Reported measurements

| composition | melting point [°C], measured |
|---|---|
| Nd2S3 (γ) | 2010 |